formula & method & activation energy of diffusion [kJ/mol] \\
\hline
CaCO3 (R-3c, calcite, in 100 MPa CO2, for C, along c, 873 to 1073 K) & experiment & 166 \\
Fe0.1Ni0.9 (polycrystal, chemical interdiffusion coefficient, for Ni, 1193 to 1573 K) & experiment & 277 \\
Co (for Co, 944 to 1743 K) & experiment & 304 \\
Cr (for S, 1423 to 1523 K) & experiment & 274 \\
ZrSiO4 (zircon, for He) & experiment & 169 \\
BeO (for Be, 1763 to 2033 K) & experiment & 268 \\
Ag (for In, 885 to 1210 K) & experiment & 170 \\
Mo0.817W0.183 (chemical interdiffusion, composition converted from wt%, for W, 2273 to 2773 K) & experiment & 459 \\